Reported measurements

composition & method & unit cell \\
\hline
Li3NbO4 (I-43m, high-temperature form II, cubic) & experiment & a = 8.412 Å \\
GaN (hexagonal, free-standing MOVPE-ELOG substrate, nearly strain-free) & experiment & a = 3.19 Å, c = 5.186 Å \\
La7Rh3 (P63mc, D10_2 type) & experiment & a = 10.145 Å, c = 6.434 Å \\
BaMnO3 (8H layered hexagonal) & experiment & a = 5.667 Å, c = 18.738 Å \\